In the laboratory, Pb shows a superconducting temperature of 7.194 K.